Reported measurements

composition	elastic constant C11 (experimental) [GPa]
Al (300 K)	106.43
Ca10(PO4)6(OH)2 (hydroxyapatite, 298 K)	140
Cu (298 K)	169
Mo0.834Re0.166 (Im-3m, bcc, 300 K)	465
Ne (fcc, 6 K)	1.65
NaBr (293 K)	38.7
GaSb (298 K)	88.42
Al2O3 (700 K)	482.52